Reported measurements

In the laboratory, Cu shows a heat capacity of 24.62 J/(mol K).
According to lab measurements, Pt (293 K) has a heat capacity of 25.9 J/(mol K).
According to lab measurements, Pd (Fm-3m, fcc, 298 K) has a heat capacity of 26.1 J/(mol K).
According to lab measurements, CoAsS (cobaltite, 288 to 372 K) has a heat capacity of 67.2 J/(mol K).
In the laboratory, Zn2SiO4 (298 K) shows a heat capacity of 121.3 J/(mol K).
According to lab measurements, Pd (Regnault 1840s value) has a heat capacity of 26.39 J/(mol K).
In the laboratory, U (orthorhombic, 298 K) shows a heat capacity of 27.9 J/(mol K).
According to lab measurements, USi3 (ceramic, sintered, about 1 wt% W impurity, 273 K) has a heat capacity of 100 J/(mol K).
According to lab measurements, B (300 K) has a heat capacity of 11.17 J/(mol K).
According to lab measurements, C (polycrystal, graphite, approximate average value, 298 K) has a heat capacity of 8.65 J/(mol K).
In the laboratory, Te (298 K) shows a heat capacity of 25.73 J/(mol K).
According to lab measurements, As2Se3 (amorphous, 300 K) has a heat capacity of 120 J/(mol K).